| formula | band gap [eV], experimental |
|---|---|
| CdGeAs2 (crystalline state, electrical) | 0.53 |